Measured properties

formula & method & isomer shift [mm/s] \\
\hline
SnS (relative to α-Sn, for Sn) & experiment & 1.25 \\
FeNb0.4W0.6O4 (Fe3+ doublet, relative to Rh matrix, for Fe, 300 K) & experiment & 0.3 \\
CsI (relative to BaAl4, converted from 133Ba/CaF2 reference via CsCl, for Cs, 4.2 K) & experiment & -0.239 \\
FeOOH (β, vs α-Fe; doublet with 61.4% of area, for Fe, 298 K) & experiment & 0.38 \\
ErCl3(H2O)6 (168Er 79.80 keV, against 168Tm in TmAl2 source at 4.2 K, for Er, 4.2 K) & experiment & 1 \\
FeNb0.6W0.4O4 (Fe2+ doublet, relative to Rh matrix, for Fe, 300 K) & experiment & 0.93 \\
YFeO3 (relative to Fe metal, for Fe, 4.2 K) & experiment & 0.5 \\
Fe0.35V2O5 (C2/m, powder, θ, relative to metallic iron, second of two doublets, for Fe, 293 K) & experiment & 0.24 \\
Bi0.475Dy0.025Pb0.5Fe0.75Nb0.25O3 (P4mm, ceramic, tetragonal perovskite, against pure iron at 300 K; subspectrum S3, for Fe, 77 K) & experiment & 0.518 \\
FeO (relative to metallic iron, for Fe) & experiment & 1.08 \\
K2CaFe(NO2)6 (centre shift relative to sodium nitroprusside, low-spin Fe(II), for Fe, 298 K) & experiment & 0.55 \\
Eu0.63Sn0.38Mo6S6.93 (Chevrel phase, relative to 151Sm2O3 source; magnetically split spectra below 0.5 K, for Eu) & experiment & -12.9 \\
Li0.5Fe0.05Ta0.95S2 (P-3m1, powder, 1T, relative to Fe metal; doublet 1 of 2, for Fe, 298 K) & experiment & 0.61 \\
NpPd2Ge2 (I4/mmm, powder, ThCr2Si2 type, versus NpAl2, for Np, 80 K) & experiment & 19.48 \\
Fe2O3 (amorphous, film, thin film, relative to sodium nitroprusside (SNP), for Fe) & experiment & 0.7 \\
Fe2O3 (R-3c, hematite, against alpha-Fe; natural hematite in desert soil, for Fe) & experiment & 0.4 \\